Experimental results

formula, source, Curie temperature [K]
CeCd (CsCl structure at room temperature), experimental, 16.5
CrBr3, experimental, 32.844
"Mn5SiB2 (I4/mcm, Cr5B3 type)", experimental, 398
Ba2Zn2Fe12O22, experimental, 373
Au4Mn, experimental, 371.1
"Er0.8Pr1.2Co13Fe4 (P63/mmc, Th2Ni17 type)", experimental, 1150
"Cr2Ge2Te6 (thin flake, before ionic-gel gating, approximate)", experimental, 65
RbFeF3, experimental, 87
HoAl1.55Ni0.45, experimental, 31
"FePt (P4/mmm, AuCu type)", experimental, 743
CoCu0.95FeMnNi1.05 (fcc), experimental, 280
BaFe12O19, experimental, 718
DyFe2H4 (nominal hydrogen content), experimental, 385
"NiCoSb (P63/mmc, Ni2In type)", experimental, 830
"NdCo2B2 (I4/mmm, ThCr2Si2 type)", experimental, 32
"Fe0.524V0.476 (P42/mnm, sigma)", experimental, 203
"Er0.95Th0.05 (P63/mmc, hcp, from c-axis modulated to c-axis ferromagnet)", experimental, 46
Ni2MnIn (L21), experimental, 314
Ni95.3Co0.7V3.5 (polycrystal), experimental, 492
Gd3Fe5O12, experimental, 574.6
"BaIrO3 (C2/m, polycrystal, monoclinic, onset, in 5 kOe field)", experimental, 183
"Ni87.59P12.41 (amorphous, electrodeposited; ferromagnetic Tc from method of thermodynamic parameters)", experimental, 212
NpN, experimental, 82
BiMnO3 (monoclinically distorted perovskite), experimental, 100